Measured properties

[lab-measured] Yb (enthalpy of atomisation at 298.15 K, 298.15 K): cohesive energy = 152.3 kJ/mol